Task: give the experimental result for ZnO.
Answer: band gap 3.44 eV

Task: give the experimental result for SnS (indirect).
Answer: band gap 1.1 eV